Laboratory data

Experiment gives NH4LiSO4 (II, 285.15 K) an elastic constant C44 of 15.47 GPa.
Experiments find that Cu (fcc) has an elastic constant C44 of 81.77 GPa.